Reported measurements

Measurements on Bi1.5ZnNb1.5O7 (Fd-3m, ceramic, cubic pyrochlore) yield a static permittivity of 150. Measurements on BaTiO3 (component associated with r42 = r51) yield a static permittivity of 4300. Measurements on Ba2Ti9O20 (ceramic, at 7 GHz) yield a static permittivity of 37. Measurements on KCl (293 K) yield a static permittivity of 5. By experiment, one obtains for BeO (ceramic, 99% pure, at 25 GHz, 298 K) a static permittivity of 6. By experiment, one obtains for BaTiO3 (298 K) a static permittivity of 1200. By experiment, one obtains for KTaO3 (cubic perovskite) a static permittivity of 242. By experiment, one obtains for Ba2V2O7 (ceramic, microwave frequency, sintered at 950 C) a static permittivity of 7. Measurements on Sr0.48Ba0.52Nb2O6 (at 1 kHz, 298 K) yield a static permittivity of 380. Measurements on Pb3MgNb2O9 (film, 1 kHz-1 MHz, low field) yield a static permittivity of 1800. By experiment, one obtains for ZnS (component 11, unclamped, at 10 kHz, 77 K) a static permittivity of 8.1. Measurements on SiO2 (quartz, 293 K) yield a static permittivity of 4.8. By experiment, one obtains for PbMn0.5Nb0.5O3 (perovskite, 298 K) a static permittivity of 800. By experiment, one obtains for Ca2Nb2O7 a static permittivity of 46. Measurements on ZnS (microwave frequency, 300 K) yield a static permittivity of 8.3. By experiment, one obtains for Ba3Co0.7Zn0.3Nb2O9 (ceramic, microwave, 0.25 wt% V2O5 added) a static permittivity of 35. Measurements on Mg(NH4)2(SO4)2(H2O)6 (second principal value, monoclinic crystal) yield a static permittivity of 7.1. By experiment, one obtains for Cd3As2 (α) a static permittivity of 42. Measurements on BeO (ceramic, at 8.5 GHz, density 2.875 g/cm3) yield a static permittivity of 6.6. Measurements on Mn2P2O7 (ceramic, at microwave frequency) yield a static permittivity of 7.3. Measurements on SiO2 (amorphous, at 6 GHz, cylindrical cavity, 298 K) yield a static permittivity of 3.8. Measurements on GaAs (300 K) yield a static permittivity of 12. By experiment, one obtains for PrAlO3 (ceramic, at microwave frequency) a static permittivity of 23. By experiment, one obtains for BeO (ceramic, at 10 GHz, 99.5% purity, 773 K) a static permittivity of 6.9.